Measured properties

composition	piezoelectric coefficient e15 (measured) [C/m²]
(Pb0.855Nd0.11)(Ti0.94Mn0.02In0.04)O3 (ceramic, poled, 298 K)	4.84
LiIO3 (point group 6)	0.85
BaTiO3 (ceramic, poled, 298 K)	11.4